By experiment, one obtains for Fe0.51Ni0.49 (polycrystal) a saturation magnetisation of 1.6 T.

By experiment, one obtains for YFeO3 (orthoferrite) a saturation magnetisation of 0.0105 T.

By experiment, one obtains for MnBi (0 K) a saturation magnetisation of 0.848 T.

By experiment, one obtains for Fe3O4 (0 K) a saturation magnetisation of 0.64 T.

By experiment, one obtains for Gd3Fe5O12 (Ia-3d, garnet, 20 K) a saturation magnetisation of 0.754 T.

Measurements on Co2MnGe (Fm-3m, L21) yield a saturation magnetisation of 1.259 T.

By experiment, one obtains for Cu0.4Mn0.6Fe2O4 (ceramic) a saturation magnetisation of 0.29 T.

By experiment, one obtains for Ni0.37Zn0.63Fe2O4 (ceramic, saturation flux density) a saturation magnetisation of 0.36 T.

By experiment, one obtains for Fe70Ni10B20 (amorphous, metallic glass, 298 K) a saturation magnetisation of 1.51 T.

Measurements on Bi0.1Y2.9Fe5O12 (film) yield a saturation magnetisation of 0.175 T.

Measurements on FeCo (Permendur, nominal 50% Co 50% Fe) yield a saturation magnetisation of 2.4 T.

Measurements on Li0.5Fe2.5O4 (spinel, approximate, without zinc substitution) yield a saturation magnetisation of 0.36 T.